composition	saturation magnetisation (measured) [T]
Fe0.773Al0.227	1.6
Gd2Fe14B (tetragonal, 4.2 K)	0.915
Sm0.85Tm2.15Fe5O12 (Ia-3d, film, garnet)	0.138
Fe40Ni38Mo4B18 (amorphous, metallic glass, saturation induction)	0.88